{"formula": "Cu (polycrystal, hard-drawn wire)", "source": "measured", "Young's modulus [GPa]": 117.68}
{"formula": "BeO (ceramic)", "source": "measured", "Young's modulus [GPa]": 360}
{"formula": "MgF2", "source": "measured", "Young's modulus [GPa]": 110}
{"formula": "Al2O3 (whisker, along its axis)", "source": "measured", "Young's modulus [GPa]": 410}